Reported measurements

DyMo6Se8 (R-3, Chevrel phase, rhombohedral) by measurement -> superconducting temperature 5.8 K
Bi2Sr2CaCu2O8 (Bi-2212, tetragonal, nominal oxygen content) by measurement -> superconducting temperature 85 K
Bi3Ca by measurement -> superconducting temperature 2 K
ZrW2 (Fd-3m, C15) by measurement -> superconducting temperature 2.7 K